For dialuminum trisulfide (Al2S3), the energy gap is around 4.1 eV. Tin disulfide possesses an energy gap of around 2.2 eV.